Laboratory data

| compound | shear modulus [GPa], measured |
|---|---|
| PbSe (Fm-3m, rock salt) | 25.3 |
| Al2O3 (ceramic, 99.5% Al2O3, 298 K) | 152 |
| SiO2 (amorphous, 293 K) | 31.3 |
| Zr (polycrystal) | 35.8 |
| Ag (polycrystal, worked, 291 K) | 28.7 |
| Sr(NO3)2 (Hill average of single-crystal elastic constants, 298 K) | 13.8 |
| Al (approximate rounded value) | 25 |
| Mg2Sn (Fm-3m, Voigt average from measured stiffnesses) | 34.2 |
| Cu (rolled) | 42.4 |
| KBr (rocksalt) | 7.2 |
| BN (polycrystal, cubic, binderless sintered, grain size 2-12 um, 298 K) | 405 |
| MgSiO3 (bridgmanite) | 184.2 |
| Yb | 9.9 |
| Co56Ta9B35 (amorphous) | 93.8 |
| Fe1.96Mg0.66Mn0.33Ca0.09Al1.96Si3O12 (garnet, 298 K) | 95.9 |
| Mg1.82Fe0.18SiO4 (Imma, wadsleyite) | 105.43 |